Experimental results

Ge (298 K) was studied experimentally, and its density equals 5.38 g/cm³.

As measured, Cr23C6 is found to have a density of 6.98 g/cm³.

SrClI (Eu2+-doped) was studied experimentally, and its density equals 4.1 g/cm³.

MnS (cubic, 298 K) was studied experimentally, and its density equals 3.99 g/cm³.

As measured, Th (printed as specific gravity) is found to have a density of 11.5 g/cm³.

PdH0.7 was studied experimentally, and its density equals 10.78 g/cm³.

Yb3O4Br was studied experimentally, and its density equals 8.367 g/cm³.

As measured, Al2SiO4F2 (topaz, 298 K) is found to have a density of 3.52 g/cm³.

CuBGeSe4 (tetragonal) was studied experimentally, and its density equals 4.48 g/cm³.

PdBe5 was studied experimentally, and its density equals 4.67 g/cm³.

As measured, H2O (C2/c, ice V, metastable at atmospheric pressure, 110 K) is found to have a density of 1.24 g/cm³.

As measured, Ce2(SO4)3(H2O)8 (triclinic, 290 K) is found to have a density of 2.886 g/cm³.

As measured, NbC (Fm-3m, NaCl type, X-ray density) is found to have a density of 7.79 g/cm³.

MgBO2(OH) (szaibelyite) was studied experimentally, and its density equals 2.62 g/cm³.

FeCr2O4 (chromite) was studied experimentally, and its density equals 5.1 g/cm³.

Zn(BrO3)2(H2O)6 (cubic) was studied experimentally, and its density equals 2.56 g/cm³.

TiSi2 (Fddd, orthorhombic) was studied experimentally, and its density equals 3.9 g/cm³.

As measured, Be (metal wire or fibre) is found to have a density of 1.85 g/cm³.

As measured, Lu2S3 (R-3c, corundum) is found to have a density of 6.26 g/cm³.

As measured, CaSiO3 (Pm-3m, cubic perovskite, zero-pressure value from Birch-Murnaghan fit to high-pressure data) is found to have a density of 4.258 g/cm³.

BaSO4 (barite) was studied experimentally, and its density equals 4.51 g/cm³.

As measured, NH4NO2 (solid, printed as specific gravity) is found to have a density of 1.69 g/cm³.

As measured, Sb (gray) is found to have a density of 6.684 g/cm³.

As measured, FePO4 (P21/c, γ) is found to have a density of 3.049 g/cm³.